Measured properties

compound, source, activation energy of diffusion [kJ/mol]
"U (α, for U)", measured, 168